FeIn2S4 (inverse spinel, relative to iron metal, for Fe, 298 K) | measured | isomer shift 0.8 mm/s
Fe0.91C0.09 (martensite, vs alpha-Fe; Fe in carbon-rich ordered clusters, for Fe, 77 K) | measured | isomer shift 0.21 mm/s
FeF3 (relative to Fe metal, for Fe, 4.2 K) | measured | isomer shift 0.56 mm/s
H6TeO6 (relative to I-125 in Cu source, for Te) | measured | isomer shift -1.25 mm/s
Ba7CuFe6F34 (relative to metallic iron, site 1 (8j), for Fe, 4.2 K) | measured | isomer shift 0.53 mm/s
SnS (relative to grey Sn, for Sn) | measured | isomer shift 1.32 mm/s
GdFeO3 (relative to alpha-Fe, for Fe) | measured | isomer shift 0.42 mm/s
Eu0.63Sn0.38Mo6S6.93 (Chevrel phase, relative to 151Sm2O3 source; magnetically split spectra below 0.5 K, for Eu) | measured | isomer shift -12.9 mm/s
FeAsS (arsenopyrite, relative to stainless steel, for Fe) | measured | isomer shift 0.34 mm/s
SnBr4 (relative to SnO2, for Sn, 77 K) | measured | isomer shift 1.1 mm/s
Fe2O3 (hematite, relative to alpha-Fe, for Fe, 298 K) | measured | isomer shift 0.36 mm/s
CaFeTi2O6 (polycrystal, perovskite, relative to iron metal; square planar Fe2+ site, for Fe) | measured | isomer shift 1.04 mm/s
EuPd2Si2 (151Eu, against 151Sm2O3 source at 292 K, for Eu, 292 K) | measured | isomer shift -8.06 mm/s
Cu (dilute 119Sn impurity in host metal, relative to alpha-Sn, for Sn, 298 K) | measured | isomer shift -0.13 mm/s
IBr (129I, relative to ZnTe; at liquid nitrogen temperature, for I) | measured | isomer shift 1.23 mm/s
YbNi2 (61Ni, relative to 15% Cr/Ni alloy, for Ni, 4.2 K) | measured | isomer shift 0.04 mm/s
LuFe4B (against alpha-Fe, 6i site, for Fe, 77 K) | measured | isomer shift -0.02 mm/s
KAuI4 (relative to 197Pt/Pt source, liquid helium temperature, for Au) | measured | isomer shift 0.3 mm/s
NiFeF5(H2O)2 (Fe3+ site, relative to metallic iron at RT, for Fe, 77 K) | measured | isomer shift 0.58 mm/s
Fe2O3 (R-3c, powder, hematite, relative to alpha-Fe, natural sample, for Fe, 110 K) | measured | isomer shift 0.48 mm/s
Fe3(PO4)2(H2O)4 (relative to iron metal, Fe site 1, for Fe, 4.2 K) | measured | isomer shift 1.21 mm/s
Fe3O4 (film, magnetite, against alpha-Fe, higher-field sextet, sample C1, for Fe, 298 K) | measured | isomer shift 0.32 mm/s
Y(SrBa)Cu2.49Fe0.01(BO3)0.50O5.50 (P4/mmm, polycrystal, vs metallic Fe at RT; species F, fivefold pyramidal Cu(2) site, for Fe, 298 K) | measured | isomer shift 0.289 mm/s
Ba0.2La0.8CoO3 (relative to Fe; high-spin Fe3+ line, 57Co-doped sample as source, for Fe, 300 K) | measured | isomer shift 0.53 mm/s